## Rh
Experimental results
superconducting temperature: 0.00032 K

## V3Sb
Experimental results
superconducting temperature: 0.8 K

## Ti0.625Mo0.375 (Im-3m, bcc)
Experimental results
superconducting temperature: 2.9 K

## Lu1.2Mo6S8 (R-3, Chevrel)
Experimental results
superconducting temperature: 2 K

## DyMo6S8 (Chevrel phase)
Experimental results
superconducting temperature: 2.1 K

## Sn (pure crystalline metal)
Experimental results
superconducting temperature: 3.72 K

## Nb (cold worked, resistance ratio 68)
Experimental results
superconducting temperature: 9.67 K

## Os2Nb3
Experimental results
superconducting temperature: 1.85 K

## AuBa2Ca2Cu3O9 (orthorhombic)
Experimental results
superconducting temperature: 30 K

## TlMo6Se8 (Chevrel (PbMo6S8 type))
Experimental results
superconducting temperature: 12.2 K

## YBa2Cu4O8 (zero pressure)
Experimental results
superconducting temperature: 80 K

## K2FeC60 (powder, fcc, nominal composition, from Fe3+ chloride)
Experimental results
superconducting temperature: 15 K